Laboratory data

Fe81.3Ga18.7 (value is (3/2) lambda100, not lambda100, along [100], 298 K) by measurement -> saturation magnetostriction 395 10⁻⁶
Fe (300 K) by measurement -> saturation magnetostriction -9 10⁻⁶
Ni90Pd10 (polycrystal, 290 K) by measurement -> saturation magnetostriction -35 10⁻⁶
Co0.5Mn0.5Fe2O4 (along [100], 300 K) by measurement -> saturation magnetostriction -230 10⁻⁶
Ho3Fe5O12 (along [100], 298 K) by measurement -> saturation magnetostriction -6 10⁻⁶
Fe2.82Ti0.18O4 (titanomagnetite, along [100], 290 K) by measurement -> saturation magnetostriction 47 10⁻⁶
Ni (along [100], 77 K) by measurement -> saturation magnetostriction -57 10⁻⁶
Ni95.6Co0.8W3.35 (polycrystal, 290 K) by measurement -> saturation magnetostriction -11.5 10⁻⁶
CoFe2O4 (along [111], 298 K) by measurement -> saturation magnetostriction 130 10⁻⁶
Y3Fe4.2Ga0.8O12 (garnet, along [100], 77 K) by measurement -> saturation magnetostriction -1 10⁻⁶
Ni0.973Co0.027Fe2O4 (ceramic) by measurement -> saturation magnetostriction -28 10⁻⁶
Er3Fe5O12 (polycrystal, at 5 kOe, 100 K) by measurement -> saturation magnetostriction -2 10⁻⁶
Tb (hcp, approximate, field along b above 6 kOe, along a, 79.6 K) by measurement -> saturation magnetostriction -3000 10⁻⁶
Fe3O4 (Fd-3m, spinel, along [100], 293 K) by measurement -> saturation magnetostriction -23 10⁻⁶
Fe72.5Ga27.5 (polycrystal, <001>-textured rod, along rod axis, maximum over compressive prestress, grown at 22.5 mm/h) by measurement -> saturation magnetostriction 271 10⁻⁶
Ni (relative length change of rod at magnetic saturation) by measurement -> saturation magnetostriction -33 10⁻⁶
Fe80P13C7 (amorphous, roller-quenched ribbon) by measurement -> saturation magnetostriction 31 10⁻⁶
Co90Zr9Cr1 (film, 140 Å thick) by measurement -> saturation magnetostriction 0.26 10⁻⁶
Fe81.6Ga18.4 (polycrystal, <100>-textured laminated rod, maximum strain along rod axis under 100 MPa compression, before stress annealing) by measurement -> saturation magnetostriction 250 10⁻⁶
Fe56Co7Ni7Zr2Nb8B20 (amorphous) by measurement -> saturation magnetostriction 10 10⁻⁶
Fe0.208Ni0.792 (polycrystal, at 1050 Oe) by measurement -> saturation magnetostriction 2 10⁻⁶
Fe3O4 (Fd-3m, spinel, along [111], 298 K) by measurement -> saturation magnetostriction 81 10⁻⁶
Fe0.83Ga0.17 (polycrystal, zone-melted 40 mm rod, along rod axis, poor <001> texture, 25 MPa compressive prestress, approximate) by measurement -> saturation magnetostriction 150 10⁻⁶
Fe75Si7B18 (amorphous, melt-quenched ribbon, 298 K) by measurement -> saturation magnetostriction 31.9 10⁻⁶
Mn0.7Mg0.44Fe1.86O4 (along [111], 298 K) by measurement -> saturation magnetostriction -11.4 10⁻⁶
Fe2.96Ti0.04O4 (titanomagnetite, along [111], 290 K) by measurement -> saturation magnetostriction 87 10⁻⁶
Fe (α, along [111]) by measurement -> saturation magnetostriction -20.7 10⁻⁶
Tb3Fe5O12 (Ia-3d, garnet, along [111], 78 K) by measurement -> saturation magnetostriction 560 10⁻⁶
Co0.3Zn0.5Fe2.2O4 (along [111], 298 K) by measurement -> saturation magnetostriction 110 10⁻⁶
NiFe2O4 (spinel, along [100]) by measurement -> saturation magnetostriction -42 10⁻⁶
Ni (99.9% purity) by measurement -> saturation magnetostriction -28 10⁻⁶
Tb0.6Dy0.4 (P63/mmc, hcp, under 4.4 MPa axial stress, along b, 77 K) by measurement -> saturation magnetostriction 6300 10⁻⁶